Experimental results

Experiment gives MgO (Fm-3m, periclase (rocksalt), adiabatic, 298 K) a bulk modulus of 163.2 GPa.
Experiments find that Si (isothermal, 298 K) has a bulk modulus of 100.75 GPa.
Experiment gives ZrC (298 K) a bulk modulus of 206 GPa.
Experiments find that Mg2SiO4 (β, adiabatic, 298 K) has a bulk modulus of 176 GPa.
Experiment gives CO2 (I) a bulk modulus of 6.1 GPa.
Experiment gives AgCl0.391Br0.609 (Fm-3m, rock salt, adiabatic, 298 K) a bulk modulus of 40.4 GPa.
Experiments find that CaO (lime, adiabatic, from single-crystal constants, 298 K) has a bulk modulus of 114.7 GPa.
Experiments find that PbTe (Fm-3m, NaCl type, mean cation polyhedral modulus, equals crystal's by symmetry) has a bulk modulus of 41 GPa.
Experiment gives Ho (P63/mmc, hcp, 300 K) a bulk modulus of 41.3 GPa.
Experiments find that B has a bulk modulus of 200 GPa.
Experiments find that Tl (298 K) has a bulk modulus of 33.7 GPa.
Experiment gives CdCO3 a bulk modulus of 97 GPa.
Experiment gives MgO (Fm-3m, NaCl type) a bulk modulus of 161 GPa.
Experiments find that B4C has a bulk modulus of 255 GPa.
Experiments find that Th (298 K) has a bulk modulus of 54.3 GPa.
Experiments find that Fe (α, isothermal, 237 K) has a bulk modulus of 167 GPa.
Experiment gives ThS (Fm-3m, NaCl type, isothermal, average of Murnaghan and Birch fits) a bulk modulus of 145 GPa.
Experiments find that NaF (Fm-3m, rock salt, adiabatic, from single-crystal elastic constants, 300 K) has a bulk modulus of 48.2 GPa.
Experiments find that Li has a bulk modulus of 12.3 GPa.
Experiments find that KCl0.829Br0.171 (from single-crystal elastic constants, 298 K) has a bulk modulus of 17.7 GPa.
Experiments find that Mg1.8Fe0.2SiO4 (Pnma, olivine, isothermal, 1000 K) has a bulk modulus of 112.1 GPa.
Experiment gives KF (Fm-3m) a bulk modulus of 31.8 GPa.
Experiment gives Tb4O7 (fluorite cubic, B0' = 4) a bulk modulus of 195.7 GPa.
Experiment gives Pu (298 K) a bulk modulus of 54 GPa.
Experiment gives K (Im-3m, bcc, from stiffness constants) a bulk modulus of 3.59 GPa.
Experiment gives Mg (hcp) a bulk modulus of 34.5 GPa.
Experiments find that Pd77.5Cu6Si16.5 (amorphous, derived from measured elastic constants, 298 K) has a bulk modulus of 182 GPa.
Experiment gives SiO2 (crystalline, molar volume 22.69 cm3, 298 K) a bulk modulus of 37.8 GPa.
Experiments find that La (isothermal) has a bulk modulus of 24.5 GPa.
Experiments find that CsBr (298 K) has a bulk modulus of 14.2 GPa.
Experiment gives C70 (fcc C70 fullerite) a bulk modulus of 7.9 GPa.
Experiment gives Fe2.33Si0.67O4 (Imma, spinelloid III, 298 K) a bulk modulus of 173 GPa.